Laboratory data

compound & method & unit cell \\
\hline
BP (F-43m, zincblende, 77 K) & experiment & a = 4.537 Å \\
Si(V0.9Ru0.1)3 (Pm-3n, A15) & experiment & a = 4.707 Å \\
PbMn0.5W0.5O3 (monoclinic perovskite, Mn(III)/W(V) form, perovskite subcell) & experiment & a = 4.07 Å, b = 4.019 Å, c = 4.07 Å \\
KLa1.28Bi3.72S8 & experiment & a = 16.652 Å, b = 4.071 Å, c = 21.589 Å \\
Cu2CdSiTe4 (tetragonal) & experiment & a = 6.12 Å, c = 11.79 Å \\
MnO(OH) (manganite, B21/d setting) & experiment & a = 8.84 Å, b = 5.23 Å, c = 5.74 Å \\
ThSb (Fm-3m, NaCl type (B1)) & experiment & a = 6.318 Å \\
Li0.42Zn0.27Ti0.11Mn0.1Fe2.1O4 (Fd-3m, ceramic, spinel, no glass additive, sintered at 900 C) & experiment & a = 8.349 Å \\
Cd (hex) & experiment & a = 2.98 Å \\
Lu2SiO5 (RE2[SiO4]O structure type B, B2/b setting, unique axis c) & experiment & a = 14.254 Å, b = 10.241 Å, c = 6.641 Å \\
Ba2YCu3O7 & experiment & a = 3.836 Å, b = 3.883 Å, c = 11.686 Å \\
Pd2As0.75Hg0.25 (atheneite, hexagonal) & experiment & a = 6.813 Å, c = 3.489 Å \\
Ag2S (acanthite) & experiment & a = 4.229 Å, b = 6.931 Å, c = 7.862 Å \\
Cd2Ta2O7 (cubic, romeite type) & experiment & a = 10.376 Å \\
UCu5 (face-centered cubic) & experiment & a = 7.033 Å \\
H2(UO2)3O4 & experiment & a = 6.802 Å, b = 7.417 Å, c = 5.556 Å \\
GdNi2 (Fd-3m, C15 Laves (MgCu2 type)) & experiment & a = 7.2 Å \\
LiMgN (Fm-3m, antifluorite, Li and Mg disordered on the F site) & experiment & a = 4.97 Å \\
SO2 (orthorhombic) & experiment & a = 6.07 Å, b = 5.94 Å, c = 6.14 Å \\
S (rhombohedral, S6 rings) & experiment & a = 10.818 Å, c = 4.28 Å \\
NiU2O6 (P321, hexagonal) & experiment & a = 9.015 Å, c = 5.013 Å \\
CsHgCl3 (Pm-3m, perovskite) & experiment & a = 5.44 Å \\
V3Rh (Pm-3n, A15, long-range order parameter 0.83) & experiment & a = 4.758 Å \\
NaBSi3O8 (reedmergnerite, 298 K) & experiment & a = 7.83 Å, b = 12.36 Å, c = 6.8 Å \\